For In2O3, the gap is approximately 2.8 eV. CdGaInS4 is a semiconductor with a gap of 2.58 eV.